Reported measurements

- InP (F-43m, zincblende): work function (measured) 4.7 eV
- Cu (clean metal electrode): work function (measured) 4.7 eV
- W ((116) face): work function (measured) 4.2 eV
- La2S3 (1500 K): work function (measured) 3.7 eV
- Ni: work function (measured) 5.2 eV
- Mn: work function (measured) 4 eV
- CeS (1500 K): work function (measured) 3.7 eV
- W (polycrystal, mean value for polycrystalline surfaces): work function (measured) 4.5 eV
- Ag (mean of literature values): work function (measured) 4.4 eV
- Al (polycrystal or average over low-index faces): work function (measured) 4.3 eV
- Os (approximate, near 1500 K): work function (measured) 5.2 eV
- Mg (mean of literature values): work function (measured) 3.7 eV
- C (Richardson plot value, 1300 to 2200 K): work function (measured) 4.3 eV
- LaB6 (Richardson work function): work function (measured) 2.7 eV
- Sr: work function (measured) 2.6 eV
- Y2O3 (thermionic): work function (measured) 2.4 eV
- Te: work function (measured) 4.7 eV
- TiC ((111) face): work function (measured) 4.7 eV
- TaC (cubic face-centered, effective work function, 1800 K): work function (measured) 3.8 eV
- Fe (film): work function (measured) 4.6 eV
- Al ((100) face, fcc): work function (measured) 4.4 eV
- Zr: work function (measured) 4.1 eV